Experimental results

## CoF2
Measured results
Néel temperature: 38 K

## PrBa2Cu3O7
Measured results
Néel temperature: 17 K

## CeRh2Sn2
Measured results
Néel temperature: 0.47 K

## GdCo2B2 (polycrystal, approximate, low field up to 0.2 T)
Measured results
Néel temperature: 15 K

## Ca2NdRuO6 (double perovskite)
Measured results
Néel temperature: 11.5 K

## Y0.976Gd0.024 (from Brillouin-function fit of resonance inner field)
Measured results
Néel temperature: 8.5 K

## RbFeCl3 (3-d ordering of ferromagnetic chains)
Measured results
Néel temperature: 2.55 K

## Ce3TiSb5 (P63/mcm)
Measured results
Néel temperature: 5.2 K

## LaMnO3 (approximate, bulk, A-type antiferromagnet)
Measured results
Néel temperature: 140 K

## Mn3ZnN (antiperovskite, approximate)
Measured results
Néel temperature: 170 K

## Dy (onset of screw structure)
Measured results
Néel temperature: 179 K

## CeCoGe3 (I4mm, polycrystal, BaNiSn3 type, highest of successive transitions)
Measured results
Néel temperature: 21 K

## CeRh2Ge2 (I4/mmm, ThCr2Si2 type)
Measured results
Néel temperature: 15 K

## Fe0.6Zn0.4F2 (P42/mnm, rutile)
Measured results
Néel temperature: 47 K

## Tb(Ni0.8Co0.2)2B2C
Measured results
Néel temperature: 10.2 K

## ErNi1.6Pt0.4B2C
Measured results
Néel temperature: 4.7 K